Researchers measured La1.8Sr0.2CuO4 (I4/mmm, ceramic, K2NiF4 type, oxygen deficient, annealed in inert gas, nominal composition) and found that its unit cell is a = 3.789 Å, c = 13.302 Å.